Values from experiment

Mg23Al30 (R-3, ε) was studied experimentally, and its unit cell equals a = 12.83 Å, c = 21.75 Å.